AsI3(S8)3 and sodium iodide have gaps of 2.31 and 5.9 eV, respectively.